Values from experiment

According to lab measurements, K2CaFe(NO2)6 has a unit cell of a = 10.21 Å.
In the laboratory, Fe4ScP2 (P42/mnm, Fe4ZrSi2 type) shows a unit cell of a = 6.962 Å, c = 3.622 Å.
In the laboratory, Nb0.76Ge0.24 (Pm-3n, A15, as-deposited CVD, partly disordered, impurity phases present) shows a unit cell of a = 5.142 Å.
In the laboratory, Cs (bcc) shows a unit cell of a = 6.13 Å.
According to lab measurements, BaSO4 (barite, Pbnm setting) has a unit cell of a = 7.154 Å, b = 8.879 Å, c = 5.454 Å.
In the laboratory, NdFe4.7Ga7.3 (I4/mmm, ThMn12 type) shows a unit cell of a = 8.75 Å, c = 5.103 Å.
In the laboratory, Na4Cd3Se5 (orthorhombic, 110 K) shows a unit cell of a = 14.026 Å, b = 4.244 Å, c = 20.105 Å.
According to lab measurements, Tm6MnGe2S14 (hexagonal) has a unit cell of a = 9.65 Å, c = 5.84 Å.
In the laboratory, Fe0.40Mn0.55Al0.05 (Fm-3m, powder, fcc, disordered alloy, nearly constant across series) shows a unit cell of a = 3.63 Å.
In the laboratory, Mg7(SiO4)3F2 (humite, Pnma setting, 298 K) shows a unit cell of a = 10.243 Å, b = 20.72 Å, c = 4.735 Å.
According to lab measurements, Mg4Si6O15(OH)2(H2O)2 (sepiolite anhydride) has a unit cell of a = 10.9 Å, b = 23.3 Å, c = 5.28 Å.
According to lab measurements, Rb3Sb (P63/mmc, Na3As type) has a unit cell of a = 6.283 Å, c = 11.18 Å.
According to lab measurements, BeH2 (body-centred orthorhombic) has a unit cell of a = 9.082 Å, b = 4.16 Å, c = 7.707 Å.
In the laboratory, Zn2SiO4 (R-3, willemite) shows a unit cell of a = 13.96 Å, c = 9.34 Å.
In the laboratory, Mg0.9Al0.2Si0.9O3 (perovskite) shows a unit cell of c = 6.938 Å.
In the laboratory, HgCr2S4 (Fd-3m, spinel, 298 K) shows a unit cell of a = 10.273 Å.